NiSe2 (kullerudite) was studied experimentally, and its unit cell equals a = 4.89 Å, b = 5.96 Å, c = 3.67 Å.
As measured, Ag0.84Nd3GeS7 (hexagonal, along a) is found to have a unit cell of a = 10.193 Å.
MnGa2O4 (Fd-3m, spinel) was studied experimentally, and its unit cell equals a = 8.461 Å.
KAlSi2O6 (high leucite, high-temperature cubic form) was studied experimentally, and its unit cell equals a = 13.4 Å.